Experimental results

Ni (approximate) by measurement -> Young's modulus 210 GPa
FeCO3 (film, siderite, average, polycrystalline corrosion scale grown on carbon steel, 298 K) by measurement -> Young's modulus 125 GPa
Ni3Sn4 (298 K) by measurement -> Young's modulus 133.3 GPa
Te (A8) by measurement -> Young's modulus 41.2 GPa
P (black phosphorus, few layers, approximate, along armchair) by measurement -> Young's modulus 27.2 GPa
Al2O3 (R-3c, corundum, 300 K) by measurement -> Young's modulus 440 GPa
C (monolayer, graphene, defect-free sheet, in the basal plane) by measurement -> Young's modulus 1000 GPa
ZrO2 (ceramic, sintered body, density not fully theoretical, 293 K) by measurement -> Young's modulus 166.71 GPa
SiC (ceramic, α, sintered, 98% dense, 298 K) by measurement -> Young's modulus 421 GPa
MgO (derived from single-crystal compliances, along [111], 298 K) by measurement -> Young's modulus 348.9 GPa
NbC by measurement -> Young's modulus 580 GPa
B4C by measurement -> Young's modulus 474 GPa
P (black phosphorus, suspended few-layer flakes 4-30 nm thick, in high vacuum) by measurement -> Young's modulus 46 GPa
AlN (P63mc, wurtzite) by measurement -> Young's modulus 334 GPa
Ta (Im-3m, bcc, approximate, commercially pure metal, 1366 K) by measurement -> Young's modulus 165 GPa
Ba (bcc) by measurement -> Young's modulus 12.7 GPa